Laboratory data

When KNbO3 (eps33, clamped, along c) is measured, the static permittivity is 24.

Researchers measured Cd3P2 (P42/nmc, tetragonal) and found that its static permittivity is 37.

When LaAlO3 (rhombohedral, at 1 MHz) is measured, the static permittivity is 21.

When S (orthorhombic, static (infinite wavelength), along a) is measured, the static permittivity is 3.81.